Values from experiment

By experiment, one obtains for Pr2O3 a band gap of 3.9 eV. Measurements on AgPbSbS3 (freieslebenite) yield a band gap of 1.5 eV. By experiment, one obtains for C (Fd-3m, diamond, approximate) a band gap of 5.3 eV. By experiment, one obtains for KI (film, from absorption step assigned to band-to-band transition, optical absorption, 20 K) a band gap of 6.19 eV. Measurements on ZnO (direct, approximate) yield a band gap of 3.3 eV. By experiment, one obtains for Bi2Te3 (indirect, 298 K) a band gap of 0.15 eV. Measurements on Sb2Te3 (R-3m, tetradymite, 298 K) yield a band gap of 0.3 eV. Measurements on CuAlS2 yield a band gap of 3.4 eV.